Measured properties

Task: give the experimental result for Na4BeAlSi4O12Cl (beryllosodalite).
Answer: density 2.28 g/cm³

Q: What density has been measured for PbCrO4 (crocoite)?
A: 6 g/cm³.

Q: What density has been measured for Fe2O3 (hexagonal, 298 K)?
A: 5.25 g/cm³.

Task: give the experimental result for Fe (Fm-3m, γ, fcc, high-temperature phase).
Answer: density 7.65 g/cm³